Zn (commercially pure, 298 K) by measurement -> thermal conductivity 108 W/(m K)
Ti (purity above 99%, 296 K) by measurement -> thermal conductivity 21.6 W/(m K)
ZrO2 (ceramic, monoclinic, undoped, 1273 K) by measurement -> thermal conductivity 2.6 W/(m K)
SiC by measurement -> thermal conductivity 66.9 W/(m K)